Values from experiment

composition	refractive index (lab-measured)
Ca3Al2(SiO4)3 (Ia-3d, at 589 nm, grossular)	1.7
TiO2 (P42/mnm, at 600 nm, rutile, along c)	2.9